Values from experiment

When TaB2 (P6/mmm, AlB2 type, 30 g load) is measured, the Knoop hardness is 2540 kgf/mm².